{"formula": "NbI4 (metal-metal bonded pair, for Nb-Nb)", "source": "measured", "bond length [Å]": 3.31}
{"formula": "YFe4Al8 (I4/mmm, ThMn12 type, shortest Fe-Fe distance, 8f-8f, for Fe-Fe)", "source": "measured", "bond length [Å]": 2.52}
{"formula": "CeNiSi2 (Cmcm, CeNiSi2 type, for Ce-Ni)", "source": "measured", "bond length [Å]": 3.167}
{"formula": "VSb (NiAs type, for V-Sb)", "source": "measured", "bond length [Å]": 2.815}